Laboratory data

| compound | density [g/cm³], experimental |
|---|---|
| PbO (β) | 9.6 |
| Na2NiTiO4 (R-3m, NaFeO2 type) | 4.3 |
| Ca3Al2(SiO4)3 (Ia-3d, garnet, specific gravity) | 3.6 |
| FeCO3 (R-3c, siderite, given as specific gravity) | 4 |
| PbCl2 (cotunnite) | 5.8 |
| Ca2(BN2)H (orthorhombic, calculated from X-ray cell) | 2.4 |
| Rb3Sb (cubic) | 3.6 |
| Li3PO4 (Pmn21, lithiophosphate, calculated from lattice constants) | 2.5 |
| Cu4CoGe2S7 (monoclinic, X-ray density) | 4.4 |
| NaSr7AlB18O36 (R-3c, calculated from X-ray cell) | 3.5 |
| Na0.47Ca0.53Al1.53Si2.47O8 (plagioclase, twinned natural crystal, treated as monoclinic) | 2.7 |
| CaO (298 K) | 3.3 |
| NiTeSe (P-3m1, kitkaite, from lattice constants) | 7.2 |
| Mg3(AsO4)2(H2O)8 (hoernesite, artificial) | 2.6 |
| CaCO3 (Pnma, aragonite, natural mineral, specific gravity, 0.16 wt% impurities) | 2.9 |
| NH4Cl (solid, sample ii, 85 K) | 1.6 |
| TiCl3 | 2.7 |
| Cu3HoS3 (P-3, trigonal) | 6 |
| K2S4O6 (Cc, monoclinic) | 2.3 |
| Nd1.1Fe4B4 (tetragonal) | 7.2 |
| Tb3Ga5O12 (theoretical density) | 7.1 |
| Ba(Ni0.33Ta0.67)O3 (perovskite-type) | 8 |
| TiSi (orthorhombic, theoretical density) | 4.3 |
| Al3Ti (I4/mmm, D0_22) | 3.4 |